Values from experiment

Ta (bcc) was studied experimentally, and its unit cell equals a = 3.307 Å.

As measured, Cr2Al11 (orthorhombic) is found to have a unit cell of a = 24.85 Å, b = 24.75 Å, c = 30.26 Å.